Laboratory data

[experimental] Fe86B14 (amorphous): magnetic order = ferromagnetic
[experimental] MnSb (hexagonal): magnetic order = ferromagnetic
[experimental] FeTe0.95: magnetic order = antiferromagnetic
[experimental] CeRuGeH (P4/nmm, ZrCuSiAs type): magnetic order = antiferromagnetic
[experimental] CaFe2As2 (spin density wave, orthorhombic low-temperature phase): magnetic order = antiferromagnetic
[experimental] NdCu2In (Fm-3m, L2_1 (Heusler)): magnetic order = antiferromagnetic
[experimental] FeNb3S6 (easy axis parallel to c): magnetic order = antiferromagnetic
[experimental] Co (amorphous, film): magnetic order = ferromagnetic
[experimental] ZnV2O4: magnetic order = antiferromagnetic
[experimental] Gd2Zn17: magnetic order = antiferromagnetic
[experimental] Ce(Ru0.35Rh0.65)2Si2: magnetic order = antiferromagnetic
[experimental] EuZn5: magnetic order = antiferromagnetic
[experimental] Ga0.97Mn0.03As (film): magnetic order = ferromagnetic
[experimental] UPt2Si2 (P4/nmm, CaBe2Ge2 type): magnetic order = antiferromagnetic
[experimental] KFe4Sb12 (Im-3, filled skutterudite, itinerant): magnetic order = ferromagnetic
[experimental] EuO (fcc): magnetic order = ferromagnetic
[experimental] La2CuO4 (orthorhombic, weak ferromagnetic canting in CuO2 planes, alternating between planes): magnetic order = antiferromagnetic
[experimental] NpMn2 (Fd-3m, cubic Laves phase (MgCu2 type)): magnetic order = ferromagnetic
[experimental] FeCl2 (rhombohedral): magnetic order = antiferromagnetic
[experimental] SmBaMn2O6 (A-site-ordered double perovskite): magnetic order = antiferromagnetic
[experimental] EuS0.989Br0.011 (Fm-3m, rock-salt): magnetic order = ferromagnetic
[experimental] Tb (below Curie temperature; spiral antiferromagnetic between Curie and Neel temperatures): magnetic order = ferromagnetic
[experimental] NiO (R-3m): magnetic order = antiferromagnetic
[experimental] Mn2Sn (P63/mmc, Ni2In type): magnetic order = ferrimagnetic
[experimental] Fe2O3 (γ, maghemite, defect inverse spinel): magnetic order = ferrimagnetic
[experimental] FeCr2S4 (Fd-3m, spinel): magnetic order = ferrimagnetic
[experimental] Cu2MnIn (Heusler, ordered Fe3Al type): magnetic order = ferromagnetic
[experimental] DyAl (noncollinear, metamagnetic in applied field): magnetic order = antiferromagnetic
[experimental] CrK(SO4)2(H2O)12 (Pa-3): magnetic order = antiferromagnetic
[experimental] Gd0.8Y0.2 (P63/mmc, hcp): magnetic order = ferromagnetic
[experimental] CuCl0.95Br0.05LaNb2O7 (P4/mmm, collinear): magnetic order = antiferromagnetic
[experimental] NdFe3(BO3)4 (huntite type, easy-plane, below the Neel temperature): magnetic order = antiferromagnetic